| Crystal | Bandgap (eV) |
|---|---|
| PbTaSe2 | 0 |
| CsInSn2Se6 | 1.78 |